Reported measurements

In the laboratory, Fe4N (ε, hexagonal, subcell of complex superstructure) shows a unit cell of a = 2.66 Å, c = 4.34 Å.

According to lab measurements, SmOs2 (P63/mmc, C14) has a unit cell of a = 5.336 Å, c = 8.879 Å.

According to lab measurements, SiC (α (hexagonal polytypes)) has a unit cell of a = 3.078 Å.

According to lab measurements, K4(H2O)4GeTe4 (monoclinic, 203 K) has a unit cell of a = 19.43 Å, b = 7.413 Å, c = 13.845 Å.

According to lab measurements, SmBa2Cu3O7.11 (orthorhombic) has a unit cell of a = 3.855 Å, b = 3.899 Å, c = 11.721 Å.

In the laboratory, Co (P63/mmc, polycrystal, hcp, foil, fitted with hcp model) shows a unit cell of a = 2.497 Å.

In the laboratory, La0.8Pb0.2Fe0.5Ti0.5O3 (powder, orthorhombic perovskite) shows a unit cell of a = 5.557 Å, b = 7.841 Å.

According to lab measurements, SmOs4P12 (Im-3, skutterudite) has a unit cell of a = 8.073 Å.